Laboratory data

As measured, SiO2 (amorphous, synthetic silica glass) is found to have a Poisson's ratio of 0.17.
Er was studied experimentally, and its Poisson's ratio equals 0.25.
Er (298 K) was studied experimentally, and its Poisson's ratio equals 0.237.
Na0.52WO3 (cubic, Hill average of single-crystal elastic constants, 521 K) was studied experimentally, and its Poisson's ratio equals 0.242.